composition	standard entropy (lab-measured) [J/(mol K)]
PbBr2 (Pnma, C23, 298 K)	161.4
MgSO4 (orthorhombic, 298 K)	91.6
TaC (298 K)	42.258
Fe2O3 (haematite, 298 K)	87.4